formula & method & unit cell \\
\hline
FeB (orthorhombic) & experiment & a = 4.06 Å, b = 5.51 Å, c = 2.95 Å \\
MoS2 (3R) & experiment & a = 3.16 Å \\
Cu5Si (P4132, γ, β-Mn type) & experiment & a = 6.22 Å \\
RbMnCl3(H2O)2 (β) & experiment & a = 6.65 Å, b = 7.01 Å, c = 9.03 Å \\